Values from experiment

By experiment, one obtains for Cr (at 1240 nm) an extinction coefficient of 4.43.
By experiment, one obtains for Bi (at 630 nm, bulk metal) an extinction coefficient of 3.93.
By experiment, one obtains for Cu (at 4762 nm) an extinction coefficient of 30.
By experiment, one obtains for VO2 (film, at 1540 nm, insulating state, below the transition, 298 K) an extinction coefficient of 0.47.
Measurements on InP (at 826.6 nm) yield an extinction coefficient of 0.203.
By experiment, one obtains for InP (at 12000 nm, 300 K) an extinction coefficient of 0.000527.
Measurements on Ag (film, at 10000 nm, evaporated) yield an extinction coefficient of 69.
Measurements on PtSi (film, at 6199 nm, polycrystalline film) yield an extinction coefficient of 18.6.
By experiment, one obtains for C (P63/mmc, at 620 nm, graphite, in the basal plane) an extinction coefficient of 1.461.
By experiment, one obtains for Se (at 610 nm, in the basal plane) an extinction coefficient of 0.7229.
By experiment, one obtains for Au (at 3140 nm) an extinction coefficient of 18.9.
Measurements on Si (amorphous, at 488 nm, 298 K) yield an extinction coefficient of 1.2.
By experiment, one obtains for VO2 (film, at 1500 nm, monoclinic, semiconducting phase, CVD at 525 °C, 0.2 L/min O2, 298 K) an extinction coefficient of 0.676.
By experiment, one obtains for Sb2S3 (at 633 nm, crystalline state) an extinction coefficient of 0.276.
Measurements on Al (film, at 550 nm, wavelength approximate) yield an extinction coefficient of 5.72.
By experiment, one obtains for PtSi (film, at 1240 nm, polycrystalline film) an extinction coefficient of 3.5.
By experiment, one obtains for Au (at 563.18 nm) an extinction coefficient of 2.54.
Measurements on Al0.4Ga0.6As (at 457.9 nm) yield an extinction coefficient of 0.38.
Measurements on Cu (film, at 900 nm, thick annealed film) yield an extinction coefficient of 6.22.
Measurements on Re (at 589 nm) yield an extinction coefficient of 3.55.
Measurements on Pt (at 540 nm, 298 K) yield an extinction coefficient of 3.67.
Measurements on Ag (film, at 1000 nm, evaporated mirror coating) yield an extinction coefficient of 6.829.
By experiment, one obtains for Al (at 281.8 nm) an extinction coefficient of 3.38.
Measurements on Ag (film, at 650 nm, thick annealed film) yield an extinction coefficient of 4.2.